PbFe₁₂O₁₉ (Eg = 2.3 eV) is a semiconductor.

Pb₂GeS₄ has a 2.29 eV band gap.